Reported measurements

[measured] TbCo12B6 (R-3m): magnetic order = ferrimagnetic
[measured] BiFeO3 (canted, weak ferromagnetism): magnetic order = antiferromagnetic
[measured] K2AgF4 (α, 2D ferromagnetic coupling): magnetic order = ferromagnetic
[measured] UP0.60Se0.40: magnetic order = ferromagnetic
[measured] TbPO4: magnetic order = antiferromagnetic
[measured] CrNb4S8 (P63/mmc): magnetic order = antiferromagnetic
[measured] BiMnO3 (C2, powder, distorted perovskite, monoclinic C2): magnetic order = ferromagnetic
[measured] CoF2 (P42/mnm, rutile, spins along c axis): magnetic order = antiferromagnetic
[measured] PuP (Fm-3m, NaCl type): magnetic order = ferromagnetic
[measured] MnO (halite, rhombohedrally distorted): magnetic order = antiferromagnetic
[measured] AgFeO2 (delafossite): magnetic order = antiferromagnetic
[measured] Mn3ZnN (perovskite type): magnetic order = antiferromagnetic
[measured] Mn3SbN (P4/mmm, polycrystal, tetragonal antiperovskite): magnetic order = ferrimagnetic
[measured] MnN (θ, tetragonally distorted rocksalt, AF-I type, collinear): magnetic order = antiferromagnetic
[measured] BaTbO3 (Pnma, perovskite): magnetic order = antiferromagnetic
[measured] Ir1.07Mn1.07Sn0.86 (F-43m, C1_b half-Heusler): magnetic order = ferromagnetic
[measured] GdRh2 (Laves phase): magnetic order = ferromagnetic
[measured] Mn3.5Co0.5N (Pm-3m, powder, antiperovskite, canted, weak ferromagnetic component; ferrimagnetic between 256 and 400 K): magnetic order = antiferromagnetic
[measured] EuFe3(BO3)4 (huntite type): magnetic order = antiferromagnetic
[measured] BiCu3Fe4O12 (A-site-ordered quadruple perovskite): magnetic order = antiferromagnetic
[measured] YFe2O4 (stoichiometric): magnetic order = antiferromagnetic
[measured] ErFeO3 (perovskite): magnetic order = antiferromagnetic
[measured] CoO (NaCl structure): magnetic order = antiferromagnetic
[measured] Fe1.5Ni1.5P: magnetic order = ferromagnetic